Ni10P3Sn (Ni10P3Sn type) | lab-measured | unit cell a = 7.683 Å